{"formula": "Zr(HPO4)2(H2O) (α, fully crystalline, precipitated very slowly from HF, 298 K)", "source": "measured", "formation enthalpy [kcal/mol]": -827.8}